Laboratory data

Q: What cohesive energy has been measured for Rh (atomisation enthalpy at 298 K, from standard state, 298 K)?
A: 557 kJ/mol.

Task: give the experimental result for Re (sublimation enthalpy at 298.15 K, 298 K).
Answer: cohesive energy 778 kJ/mol

Task: give the experimental result for Na (sublimation enthalpy near 298 K).
Answer: cohesive energy 107 kJ/mol

Task: give the experimental result for Ir (atomisation enthalpy).
Answer: cohesive energy 665 kJ/mol

Task: give the experimental result for Rb (atomisation enthalpy at 298 K, 298 K).
Answer: cohesive energy 81 kJ/mol

Task: give the experimental result for Pt (heat of atomisation).
Answer: cohesive energy 565.3 kJ/mol

Task: give the experimental result for Ti (standard enthalpy of atomization).
Answer: cohesive energy 473 kJ/mol

Task: give the experimental result for Pd (atomization enthalpy at 298 K, 298 K).
Answer: cohesive energy 378 kJ/mol

Q: What cohesive energy has been measured for Si (atomisation enthalpy)?
A: 455.6 kJ/mol.

Task: give the experimental result for Bi (R-3m, enthalpy of atomisation).
Answer: cohesive energy 209.6 kJ/mol

Q: What cohesive energy has been measured for Cd (atomisation enthalpy at 298.15 K, 298 K)?
A: 112 kJ/mol.

Task: give the experimental result for Ge (atomisation enthalpy at 298 K, 298 K).
Answer: cohesive energy 372 kJ/mol

Task: give the experimental result for Bi (heat of atomization at 298 K, 298 K).
Answer: cohesive energy 207 kJ/mol

Q: What cohesive energy has been measured for Mg (standard sublimation enthalpy)?
A: 148 kJ/mol.

Task: give the experimental result for Cs (enthalpy of atomization at room temperature, 298 K).
Answer: cohesive energy 76 kJ/mol

Q: What cohesive energy has been measured for Tl (atomisation enthalpy at 298 K, from standard state, 298 K)?
A: 182.21 kJ/mol.

Task: give the experimental result for CaCl2 (enthalpy of atomisation at 298.15 K, 298 K).
Answer: cohesive energy 1217.4 kJ/mol

Task: give the experimental result for Re (standard atomization enthalpy).
Answer: cohesive energy 791 kJ/mol

Q: What cohesive energy has been measured for Ce (standard enthalpy of atomization, 298 K)?
A: 423 kJ/mol.

Task: give the experimental result for Nd (standard enthalpy of atomisation).
Answer: cohesive energy 328 kJ/mol

Task: give the experimental result for Na (standard enthalpy of atomization at 25 C, most stable form, 298 K).
Answer: cohesive energy 108.4 kJ/mol

Task: give the experimental result for Rh (sublimation enthalpy).
Answer: cohesive energy 578 kJ/mol

Task: give the experimental result for Hf (sublimation enthalpy to atoms at 298 K, 298 K).
Answer: cohesive energy 619 kJ/mol

Q: What cohesive energy has been measured for B (heat of sublimation at 298.15 K, 298.15 K)?
A: 555.6 kJ/mol.